## CdTe (Si overlayer on f substrate, with Si, Si's edge is higher)
Lab-measured results
size of the valence band offset: 0.75 eV